## KNbO3 (orthorhombic perovskite (mm2), r42)
Measured results
Pockels coefficient: 380 pm/V